Experimental results

Experiment gives Si (E center, As-implanted n-type, for vacancy-As pair) a defect level below the conduction band of 0.42 eV.
Experiment gives GaAs (E5 trap, apparent activation energy, suggested identity, for As vacancy-As interstitial pair) a defect level below the conduction band of 0.96 eV.
Experiment gives CdS (film, Cu++ state, tentative assignment, polycrystalline spray-pyrolysed film, for Cu) a defect level below the conduction band of 2.1 eV.
Experiments find that GaP (donor, for Se) has a defect level below the conduction band of 0.1 eV.
Experiment gives GaAs (E4, +/++ transition, irradiation-induced, for As antisite + As vacancy) a defect level below the conduction band of 0.76 eV.
Experiments find that Ge (acceptor, for Pt) has a defect level below the conduction band of 0.23 eV.
Experiment gives Ge (third acceptor, 2-/3-, substitutional, for Ag) a defect level below the conduction band of 0.09 eV.